Experimental results

composition, source, melting point [°C]
"Li4SiO4 (incongruent, with decomposition)", lab-measured, 1255
Cu2CdSnS4 (incongruent), lab-measured, 926